Some typical values of the band-gap energy are 1.6 eV for Nd2Se3 and 1.82 eV for CuGa3Se5.